LiNa5(PO4)2 (P212121, olympite) | experimental | density 2.71 g/cm³